Experiment gives NaHSeO3 (B2/b setting, c unique, gamma 105.1 deg) a unit cell of a = 21.98 Å, b = 10.28 Å, c = 5.79 Å. Experiments find that Co1.5PMo12O40(H2O)29 (Fd-3m, cubic, structure type B) has a unit cell of a = 23.11 Å. Experiment gives Sr4GaN3(CN2) (monoclinic, 150 K) a unit cell of a = 13.48 Å, b = 7.41 Å, c = 7.44 Å. Experiment gives HfSiO4 (I41/amd, hafnon) a unit cell of a = 6.57 Å, c = 5.96 Å. Experiments find that MgFe2O4 (Fd-3m, spinel) has a unit cell of a = 8.39 Å. Experiments find that WO2 (monoclinic) has a unit cell of b = 4.88 Å. Experiments find that Li3Al2(AsO4)3 (rhombohedral) has a unit cell of a = 13.14 Å, c = 18.28 Å. Experiment gives MoCl2 a unit cell of a = 11.25 Å, b = 11.28 Å, c = 14.07 Å. Experiments find that NbS2Cl2 (monoclinic) has a unit cell of a = 6.27 Å, b = 11.09 Å, c = 6.68 Å. Experiment gives ZnCr2O4 (Fd-3m, spinel, quenched from 1300 C) a unit cell of a = 8.33 Å. Experiment gives LaSi2 (I41/amd, Cc type (ThSi2)) a unit cell of a = 4.27 Å, c = 13.72 Å. Experiment gives Ba4.5Nd8BiTi18O54 (ceramic) a unit cell of a = 12.21 Å, b = 22.32 Å. Experiments find that V4O7 (triclinic A-centred cell, Z=4, 298 K) has a unit cell of a = 5.51 Å, b = 7.01 Å, c = 12.26 Å. Experiment gives ErMn2 (P63/mmc, C14) a unit cell of a = 5.29 Å, c = 8.64 Å. Experiments find that Cu8GeS6 (β', 298 K) has a unit cell of a = 9.9 Å. Experiment gives Ca(UO2)(UOOH)(SiO4)(SiO3OH)(H2O)4 (beta-uranophane) a unit cell of a = 13.9 Å, b = 15.39 Å, c = 6.61 Å.